Reported measurements

composition & method & isomer shift [mm/s] \\
\hline
YFeO3 (relative to Fe metal, for Fe, 293 K) & experiment & 0.3 \\
EuCO3 (151Eu, Eu2+, against Eu2O3, for Eu, 4.2 K) & experiment & -13.97 \\